[measured] Co0.66Fe2.34O4 (spinel, self-diffusion, for Co, 1453 K): diffusion coefficient = 3.6e-09 cm²/s
[measured] Mg (chemical diffusion, 0.01 at.% Pu, for Pu, 807 K): diffusion coefficient = 1.3e-09 cm²/s
[measured] Ag (fcc, for Ag, 673 K): diffusion coefficient = 2.7e-15 cm²/s
[measured] Cd (4 at% Hg initial concentration, for Hg, 429 K): diffusion coefficient = 2.6e-10 cm²/s
[measured] Si (extrinsic p-type, doped with 8e19 B per cm3, for Fe, 973 K): diffusion coefficient = 2.4e-07 cm²/s
[measured] Mo (polycrystal, volume diffusion, large-grained, for W, 2373 K): diffusion coefficient = 1.25e-10 cm²/s
[measured] SiC (for Ga, 1973 K): diffusion coefficient = 6e-15 cm²/s
[measured] SiO2 (amorphous, film, thermally grown oxide, for Ga, 1173 K): diffusion coefficient = 1.3e-13 cm²/s
[measured] GaAs (approximate, for C, 1098 K): diffusion coefficient = 1.04e-16 cm²/s
[measured] Fe0.98V0.02 (γ, chemical diffusion, for V, 1373 K): diffusion coefficient = 5.8e-12 cm²/s
[measured] GaAs (diffused through SiO2 film, for Te, 1373 K): diffusion coefficient = 2e-12 cm²/s
[measured] Pr (α, for Au, along c, 1053 K): diffusion coefficient = 4.6e-06 cm²/s
[measured] Si (implanted Al, temperature not strictly controlled, for Al, 1673 K): diffusion coefficient = 2e-10 cm²/s
[measured] La0.8Ca0.2FeO3 (perovskite, chemical diffusion, 0.1 bar O2, oxygen-deficient, for O, 973 K): diffusion coefficient = 8e-06 cm²/s
[measured] Fe (Fm-3m, austenite, 0.88 wt% C in austenite, for C, 1273 K): diffusion coefficient = 4.8e-07 cm²/s
[measured] H1.68MoO3 (red monoclinic, hydroxyl hydrogen population only, for H, 295 K): diffusion coefficient = 4e-06 cm²/s